Measured properties

| formula | extinction coefficient, measured |
|---|---|
| Cr (at 775 nm) | 4.32 |
| MoS2 (monolayer, visible) | 0.6 |
| SiC (at 10200 nm, hexagonal, in the basal plane) | 0.067 |
| Cu (film, at 1690 nm, evaporated copper) | 9.96 |
| Ir (at 1550 nm) | 8.61 |
| Ag (at 632.8 nm) | 3.987 |
| Ag (film, at 10000 nm, evaporated) | 60.7 |
| TiN (at 400 nm) | 1.5 |
| InP (at 365 nm) | 1.95 |
| Cu (film, at 500 nm, evaporated) | 2.42 |
| GaSb (at 206.6 nm, 300 K) | 2.416 |
| In0.44Sn0.03O0.53 (amorphous, film, at 500 nm, indium tin oxide, 200 nm thick, grown at room temperature in 10 mtorr oxygen) | 0.011 |
| C (P63/mmc, at 191 nm, graphite, in the basal plane) | 0.922 |
| Co (at 500 nm) | 3.72 |
| Bi (at 30.99 nm, 298 K) | 0.131 |
| SiO2 (at 7600 nm, quartz, in the basal plane) | 0.03104 |